Reported measurements

[experimental] ZrN1.00 (Fm-3m, B1 (NaCl)): superconducting temperature = 10.5 K
[experimental] HgBa2CaCu2O6 (P4/mmm, HBCCO-1212, solid state synthesis): superconducting temperature = 128 K
[experimental] Pd1.5Te2 (P-3m1, C6): superconducting temperature = 2.21 K
[experimental] La0.82Al0.18 (amorphous, splat-cooled glass): superconducting temperature = 4.21 K
[experimental] In0.954Pb0.046 (mean free path 67.6 nm): superconducting temperature = 3.702 K
[experimental] SnMo6S8 (film, Chevrel, sputtered, annealed in Sn vapour, nominal composition): superconducting temperature = 11 K
[experimental] KGd2Fe4As4O2 (I4/mmm, 12442): superconducting temperature = 37 K
[experimental] Fe3Sc2Si5 (Sc2Fe3Si5 type): superconducting temperature = 4.52 K